{"formula": "Sm (α, 298 K)", "source": "experimental", "standard entropy [J/(mol K)]": 69.6}
{"formula": "NiSe2 (cubic, 298 K)", "source": "experimental", "standard entropy [J/(mol K)]": 103.5}
{"formula": "CdBr2 (hexagonal, 298 K)", "source": "experimental", "standard entropy [J/(mol K)]": 137.2}
{"formula": "Na3VO4 (cubic, 298 K)", "source": "experimental", "standard entropy [J/(mol K)]": 190}